Laboratory data

| compound | Néel temperature [K], lab-measured |
|---|---|
| LaMn3Cr4O12 (AA'3B4O12 ordered perovskite, B-site Cr3+ sublattice) | 150 |
| CoO (NaCl type) | 291 |
| Rb2CoF4 (I4/mmm, K2NiF4 type) | 103 |
| Dy (P63/mmc, polycrystal, hcp) | 179 |